Laboratory data

[experimental] TiB2 (Ti 2p3/2, C 1s = 284.6 eV, in Ti+BN heated at 1400 °C, for Ti): core-level binding energy = 454.5 eV
[experimental] Mg (2p, for Mg): core-level binding energy = 49.4 eV
[experimental] Zr(HPO4)2(H2O) (α, O 1s, anhydrous oxygen component, for O): core-level binding energy = 530.6 eV
[experimental] W (4f7/2, for W): core-level binding energy = 31.3 eV
[experimental] Rh (Rh 3d5/2, for Rh): core-level binding energy = 307.3 eV
[experimental] Na2SO3 (2p, for Na): core-level binding energy = 30 eV
[experimental] CsCl (3s1/2, for Cl): core-level binding energy = 14.8 eV
[experimental] WO3 (4f7/2, for W): core-level binding energy = 36.1 eV
[experimental] SiO2 (film, 1s, fitted subpeak in mixed tribofilm, for O): core-level binding energy = 532.3 eV
[experimental] YBa2Cu3O7 (O 1s, for O): core-level binding energy = 528.7 eV
[experimental] InI3 (yellow, 3d5/2, for In): core-level binding energy = 445.7 eV
[experimental] Ca3(VO4)2 (powder, V 2p3/2, for V): core-level binding energy = 516.8 eV
[experimental] BiOCl (powder, tetragonal, 4f5/2, for Bi): core-level binding energy = 164.3 eV
[experimental] Sb (3s, for Sb): core-level binding energy = 944 eV
[experimental] (Al0.20Ga0.80)2O3 (film, 2p3/2, for Ga): core-level binding energy = 1118.5 eV
[experimental] Co3O4 (Co 2p3/2, for Co): core-level binding energy = 779.8 eV
[experimental] Li2C2 (C 1s, for C): core-level binding energy = 282.5 eV
[experimental] CeO2 (3d5/2, approximate, referenced to C 1s = 284.6 eV, for Ce): core-level binding energy = 882.8 eV
[experimental] MoS2 (monolayer, 3d5/2, C 1s at 284.8 eV, on SiO2/Si, for Mo): core-level binding energy = 229.7 eV
[experimental] ZrO2 (film, 2p3/2, native surface oxide on Zr, for Zr, 298 K): core-level binding energy = 2226.2 eV
[experimental] Os (4p3/2, for Os): core-level binding energy = 469 eV
[experimental] Fe (for Fe): core-level binding energy = 706.5 eV
[experimental] Ge (2p3/2 line, Ge-Ge peak, SiH4-passivated surface, approximate, for Ge): core-level binding energy = 1217.4 eV
[experimental] BiI3 (4f7/2, for Bi): core-level binding energy = 159.5 eV
[experimental] Ta (4d5/2, for Ta): core-level binding energy = 227.1 eV
[experimental] YBa2Cu3O7 (ceramic, orthorhombic, 4p, relative to Fermi level, oxygen content 7-δ, for Y, 298 K): core-level binding energy = 24 eV
[experimental] B (1s, for B): core-level binding energy = 189.4 eV
[experimental] MoO3 (Pnma, film, α, orthorhombic, 3d5/2, unetched surface, for Mo): core-level binding energy = 232.8 eV
[experimental] Pt (4f7/2, for Pt): core-level binding energy = 71.3 eV
[experimental] Cd (4d5/2, for Cd): core-level binding energy = 10.2 eV
[experimental] Rh(NO3)3(H2O)2 (3d5/2, for Rh): core-level binding energy = 310.7 eV
[experimental] Cr3C2 (amorphous, film, 1s; film with Cr:C 1.5:1 and 2.5% oxygen, for C): core-level binding energy = 282.8 eV